Reported measurements

Q: What static permittivity has been measured for Pb0.44Ca0.56Fe0.55W0.1Nb0.35O3 (ceramic, microwave frequency)?
A: 91.3.

Q: What static permittivity has been measured for SiO2 (α-quartz, at 1 kHz, in the basal plane)?
A: 4.5208.

Q: What static permittivity has been measured for MgAl2O4 (Fd-3m, ceramic, spinel, microwave frequency, sintered at 1460 C)?
A: 8.75.

Q: What static permittivity has been measured for BaNd2Ti4O12 (ceramic, approximate, microwave frequency)?
A: 80.

Q: What static permittivity has been measured for Sr0.25Ba0.75Nb2O6 (constant strain (clamped), along c, 298 K)?
A: 160.

Task: give the experimental result for LiNbO3 (3m, unclamped, congruent Li/Nb=0.972, in the basal plane).
Answer: static permittivity 84.5

Task: give the experimental result for AlN (ceramic, purity >99.5%, 1 MHz and below).
Answer: static permittivity 8.9

Task: give the experimental result for Pb0.30Ca0.70(Ca0.33Nb0.67)O3 (ceramic, perovskite, microwave frequency, >94% dense).
Answer: static permittivity 47.05